Measured properties

By experiment, one obtains for Li1.06Ni0.5Co0.2Mn0.3O2 (R-3m, powder, synthesised at 980 C) a unit cell of a = 2.879 Å, c = 14.26 Å.
By experiment, one obtains for (NH4)9.89Na0.45Al9.92Si26.08O71.96(H2O)18.2 (phillipsite) a unit cell of a = 10.012 Å, b = 14.194 Å, c = 8.728 Å.
By experiment, one obtains for Tl4SiSe4 a unit cell of a = 11.664 Å, b = 7.277 Å, c = 24.903 Å.
Measurements on CrB (orthorhombic) yield a unit cell of c = 2.94 Å.
Measurements on Ni3Sn2 (orthorhombic) yield a unit cell of a = 7.061 Å, b = 5.153 Å, c = 8.09 Å.
Measurements on Pb3Zn3TeO6(PO4)2 (kuksite) yield a unit cell of c = 5.19 Å.
By experiment, one obtains for K2PdF6 a unit cell of a = 5.75 Å.
Measurements on V3S (I-42m, α) yield a unit cell of a = 9.47 Å, c = 4.589 Å.
Measurements on UOs2 (Fd-3m, MgCu2 type) yield a unit cell of a = 7.512 Å.
Measurements on Mg3Gd (Fm-3m, BiF3 type) yield a unit cell of a = 7.326 Å.
Measurements on Sn (body-centred tetragonal, 293 K) yield a unit cell of a = 5.831 Å, c = 3.181 Å.
Measurements on Fe2C (η) yield a unit cell of a = 4.7 Å, b = 4.32 Å, c = 2.83 Å.
Measurements on Na12Mg7(SO4)13(H2O)15 (loeweite) yield a unit cell of a = 18.96 Å, c = 13.47 Å.
By experiment, one obtains for NbH0.68 (β, slightly distorted cell treated as cubic) a unit cell of a = 3.42 Å.
Measurements on Nd1.9Ca0.1Ir2O7 (Fd-3m, polycrystal, pyrochlore, nominal composition, EDS gives Ca 0.08) yield a unit cell of a = 10.351 Å.
By experiment, one obtains for EuHg (Pm-3m, CsCl type, 298 K) a unit cell of a = 3.88 Å.
Measurements on Ba0.95Sr0.05TiO3 (ceramic, tetragonal) yield a unit cell of a = 3.99 Å, c = 4.018 Å.
By experiment, one obtains for Ca2KAl5Si10O30(H2O)10 (phillipsite) a unit cell of a = 10 Å, b = 14.25 Å, c = 8.62 Å.
By experiment, one obtains for CeBr3 (P63/m, D0_19) a unit cell of a = 7.936 Å, c = 4.435 Å.
Measurements on ScB12 (ScB12 type, tetragonal, 298 K) yield a unit cell of a = 5.22 Å, c = 7.34 Å.
By experiment, one obtains for TbBr3 (monoclinic) a unit cell of a = 7.167 Å, b = 12.41 Å, c = 6.829 Å.
By experiment, one obtains for TaS3 (orthorhombic, listed for T below 210-218 K) a unit cell of a = 36.804 Å, b = 15.173 Å, c = 3.34 Å.
By experiment, one obtains for Al13Fe4 (θ, monoclinic) a unit cell of b = 8.08 Å, c = 12.48 Å.
Measurements on K0.89Na0.11AlSi3O8 (low-temperature monoclinic alkali feldspar, natural sample) yield a unit cell of a = 8.568 Å, b = 12.964 Å, c = 7.216 Å.